[measured] MnFeP0.45As0.55: Curie temperature = 307 K
[measured] YFe9.8V2.2 (I4/mmm, ThMn12 type): Curie temperature = 516 K
[measured] GdN (Fm-3m, NaCl type): Curie temperature = 72 K
[measured] GdN (Fm-3m, rocksalt): Curie temperature = 58 K
[measured] PrOs2: Curie temperature = 28 K
[measured] Co2TiAl (Fm-3m, L21 Heusler): Curie temperature = 125 K
[measured] Fe0.764Al0.236 (13 mass% Al): Curie temperature = 673 K
[measured] (Pr0.96Gd0.04)3Tl: Curie temperature = 34 K
[measured] Fe55.5V44.5 (approximate): Curie temperature = 160 K
[measured] Eu8Ga16Ge30 (I-43m, type-VIII clathrate): Curie temperature = 10.5 K
[measured] Ni: Curie temperature = 624 K
[measured] Er (conical ferromagnetic to square wave transition): Curie temperature = 19.5 K